Experimental results

composition	thermal conductivity (experimental) [W/(m K)]
HfC (ceramic, pressed and sintered, 1473 K)	17